[experimental] InSb (F-43m, zinc blende, 300 K): elastic constant C44 = 30 GPa
[experimental] Hf (P63/mmc, α, hcp, adiabatic, 298 K): elastic constant C44 = 56 GPa